| formula | refractive index, measured |
|---|---|
| K2Pt(NO2)3Cl3 (isomer with all NO2 trans to Cl, middle principal value) | 1.791 |